| composition | elastic constant C12 [GPa], measured |
|---|---|
| Sc | 39.7 |
| SiO2 (amorphous) | 15 |
| AgGaS2 | 58.4 |
| Al2O3 (corundum, 293 K) | 164 |
| Al2O3 (800 K) | 162.4 |
| Fe3O4 (Fd-3m, magnetite, spinel, 298 K) | 104 |
| MnO (350 K) | 111.8 |
| FeCr2O4 (chromite, 298 K) | 143.7 |
| SiO2 (quartz, trigonal, 298 K) | 7.04 |
| H2O (ice, 150 K) | 7.75 |
| GaSb | 40.27 |
| CaO | 62 |
| ZnS (hexagonal, 293 K) | 66.3 |
| Sn (tetragonal, adiabatic, 468 K) | 71.1 |
| Nb (bcc) | 134.5 |
| LiF (Fm-3m, rock-salt, 293 K) | 42 |
| Mn2SiO4 (olivine, 298 K) | 87 |
| LiCl (Fm-3m, NaCl structure, adiabatic, 298 K) | 22.8 |
| Al (fcc, adiabatic, 300 K) | 60.35 |
| Hg3In2Te6 (P-43m, 77 K) | 26.4 |
| HIO3 (293 K) | 11.9 |
| KBr (293 K) | 5.8 |
| LiF (Fm-3m, NaCl type, 298 K) | 47.9 |
| Sm3Ga5O12 (garnet, 293 K) | 113.52 |